{"formula": "GaAs ((110) face, n-type, clean surface, with Au)", "source": "measured", "Schottky barrier for electrons [eV]": 0.92}
{"formula": "CdTe (vacuum cleaved, with Ag, 300 K)", "source": "measured", "Schottky barrier for electrons [eV]": 0.81}
{"formula": "TiO2 (film, approximate, after annealing at 250 C in air, with Au)", "source": "measured", "Schottky barrier for electrons [eV]": 0.9}
{"formula": "Si ((111) face, n-type Si, polycrystalline metal, UHV cleaved, with Fe, 80 K)", "source": "measured", "Schottky barrier for electrons [eV]": 0.71}